Reported measurements

In the laboratory, Al2PO4(OH)3 (at 589 nm, greatest principal value) shows a refractive index of 1.588.
According to lab measurements, Rb2Mn(SO4)2(H2O)6 (at 434 nm, least principal value, 298 K) has a refractive index of 1.4864.
According to lab measurements, Na3Sc(SO4)3(H2O)5 (at 589 nm, crystals reported as optically biaxial, least principal value) has a refractive index of 1.509.
According to lab measurements, Rh (at 8266 nm) has a refractive index of 11.5.
In the laboratory, ZnTe (F-43m, at 299792 nm, zincblende, at 1 THz) shows a refractive index of 3.17.
In the laboratory, BaAl2Si2O8 (at 535 nm, paracelsian, middle principal value) shows a refractive index of 1.5867.
According to lab measurements, ZnS (F-43m, at 550 nm, zincblende) has a refractive index of 2.37.
In the laboratory, KNd(SO4)2(H2O) (P21/c, at 488 nm, least principal value, 298 K) shows a refractive index of 1.558.
According to lab measurements, Al2O3 (at 1030 nm) has a refractive index of 1.755.
According to lab measurements, Pt(NH3)2(SCN)2 (isomer with NH3 trans to SCN, middle principal value) has a refractive index of 1.78.
According to lab measurements, SiC (at 755 nm, moissanite, along c) has a refractive index of 2.654.
According to lab measurements, Bi12GeO20 (at 500 nm) has a refractive index of 2.55.
According to lab measurements, SiC (at 9800 nm, 298 K) has a refractive index of 1.29.
In the laboratory, AlO(OH) (at 589 nm, boehmite, least principal value) shows a refractive index of 1.64.
According to lab measurements, Ca(VO)2(PO4)2(H2O)5 (at 589 nm, sincosite, middle principal value) has a refractive index of 1.69.
In the laboratory, Bi12TiO20 shows a refractive index of 2.7.
According to lab measurements, NaCl (near infrared transmission peak) has a refractive index of 1.52.
According to lab measurements, ZrF4 (at 589 nm, monoclinic, single value) has a refractive index of 1.59.
According to lab measurements, Ca2Mn3(PO4)3O2(H2O)3 (C2/c, at 589 nm, robertsite, least principal value) has a refractive index of 1.775.
In the laboratory, CaFe(Si2O6) (at 589 nm, hedenbergite, single value) shows a refractive index of 1.71.
According to lab measurements, Na2Ca(PO4)F (P1, at 589 nm, nacaphite, least principal value) has a refractive index of 1.508.
According to lab measurements, KAl2(PO4)2F(H2O)4 (at 589 nm, least principal value) has a refractive index of 1.528.
According to lab measurements, Li2Si2O5 has a refractive index of 1.55.
According to lab measurements, LuAlO3 (doped with 0.5% Ce) has a refractive index of 1.94.